Reported measurements

compound, source, unit cell
"ZrSiO4 (I41/amd, zircon, high (undamaged) zircon)", measured, "a = 6.6 Å, c = 5.98 Å"
"K2NaCaLi3(Be6P6O24(OH)2)(H2O)4 (P63, tiptopite)", measured, "a = 11.655 Å, c = 4.692 Å"
K(Fe0.5Na0.5)F3 (perovskite type), measured, a = 8.323 Å
"CoTe2 (P-3m1, CdI2 type, high-temperature form)", measured, "a = 3.792 Å, c = 5.414 Å"
Al2TiO5 (orthorhombic), measured, a = 9.4 Å
TiC0.53 (film), measured, a = 4.3 Å
K4Th(SO4)4(H2O)2 (triclinic), measured, "a = 10.096 Å, b = 16.752 Å, c = 9.762 Å"
TlSr2CaCu2O7, measured, "a = 3.794 Å, c = 12.133 Å"
"Zn3As2 (I41cd, α)", measured, "a = 11.76 Å, c = 23.65 Å"
"SrTe (Fm-3m, rock salt)", measured, a = 6.65 Å
"Mo (Im-3m, bcc, 293 K)", measured, a = 3.147 Å
Ca2Nb2O7 (powder), measured, "a = 7.685 Å, b = 13.359 Å, c = 5.496 Å"
"Ti (α, hexagonal)", measured, a = 2.95 Å
"MgSiO3 (enstatite, 298 K)", measured, "a = 8.829 Å, b = 18.22 Å, c = 5.192 Å"
"Fe3Pt (Pm-3m, Cu3Au type (L1_2))", measured, a = 3.727 Å
MoN (hexagonal MoN(I)), measured, "a = 5.72 Å, c = 5.6 Å"
"Cu2S (chalcocite, monoclinic)", measured, "a = 15.22 Å, b = 11.88 Å, c = 13.48 Å"
"PdBiTe (P213, michenerite)", measured, a = 6.651 Å
CaAl11O16N (hexagonal), measured, "a = 5.559 Å, c = 21.9 Å"
(NO)5(Bi(NO3)4)4(NO3)(HNO3), measured, "a = 13.035 Å, b = 25.766 Å, c = 25.971 Å"
Ca4SmO(BO3)3, measured, "a = 8.114 Å, b = 16.061 Å, c = 3.579 Å"
"Ni50Mn37Sn13 (Fm-3m, L2_1 austenite)", measured, a = 5.973 Å
ZrP (cF8), measured, a = 5.27 Å
LuCoGe (TiNiSi type), measured, "a = 6.72 Å, b = 4.14 Å, c = 7.226 Å"